Some typical values of the bandgap are 0 eV for CeRh2Si2 and 0 eV for Ti5Si3.